Laboratory data

When MnTe (HEX) is measured, the Néel temperature is 307 K.

Researchers measured NpPd3 (Pm-3m, AuCu3 type) and found that its Néel temperature is 55 K.

Researchers measured SrCrO2H (perovskite) and found that its Néel temperature is 380 K.

Researchers measured UP0.75Se0.25 and found that its Néel temperature is 93 K.

Researchers measured NdRh2Si2 (I4/mmm, ThCr2Si2 type) and found that its Néel temperature is 57 K.

When CeB6 (dipolar AF phase, below quadrupolar order at 3.2 K) is measured, the Néel temperature is 2.3 K.

When CaFe2As2 (first-order combined magnetic and structural transition) is measured, the Néel temperature is 168 K.

Researchers measured FeTiO3 (R-3, ilmenite, printed as Curie temperature) and found that its Néel temperature is 55 K.

Researchers measured Bi2Fe4O9 (Pbam, polycrystal, broad cusp) and found that its Néel temperature is 250 K.

Researchers measured BiFeO3 (G-type with long-period cycloid) and found that its Néel temperature is 640 K.

When Gd2RhSi3 (AlB2-derived hexagonal) is measured, the Néel temperature is 14 K.

Researchers measured ErAs (bulk) and found that its Néel temperature is 3.5 K.

Researchers measured TlMnCl3 (α) and found that its Néel temperature is 112 K.

When Sr2CuO2Cl2 (I4/mmm, K2NiF4 type) is measured, the Néel temperature is 251 K.

Researchers measured MnCrO4 (Cmcm, metastable orthorhombic Cmcm) and found that its Néel temperature is 42 K.

When Cr (bcc) is measured, the Néel temperature is 312 K.

Researchers measured La2CuO4 (orthorhombic, sample-dependent, higher-TN crystal) and found that its Néel temperature is 304 K.

When CePt3B (P4mm, polycrystal) is measured, the Néel temperature is 7.8 K.

When Fe2O3 (amorphous, film, made by thermal decomposition) is measured, the Néel temperature is 80 K.

When Cs2CuBr4 (orthorhombic) is measured, the Néel temperature is 1.42 K.

When (NH4)2IrCl6 (Fm-3m, K2PtCl6 type) is measured, the Néel temperature is 2.16 K.

When NiCO3 (R-3c, trigonal) is measured, the Néel temperature is 25 K.

Researchers measured Bi0.6Sr0.4FeO3 (nanocrystalline, crystallites 13-26 nm) and found that its Néel temperature is 604 K.

Researchers measured Mn3Zn0.96N and found that its Néel temperature is 185 K.

Researchers measured Cu3B7O13Br and found that its Néel temperature is 24 K.

Researchers measured Eu (approximate) and found that its Néel temperature is 90 K.

When DyMo6S8 (Chevrel phase, coexists with superconductivity) is measured, the Néel temperature is 0.4 K.

Researchers measured KFeF4 and found that its Néel temperature is 137.2 K.

When HoCu2Ge2 is measured, the Néel temperature is 6.4 K.

Researchers measured Au5Mn2 and found that its Néel temperature is 348 K.

Researchers measured Nd0.7Y0.3MnO3 (polycrystal) and found that its Néel temperature is 63 K.

When Ca2Fe2O5 (brownmillerite) is measured, the Néel temperature is 725 K.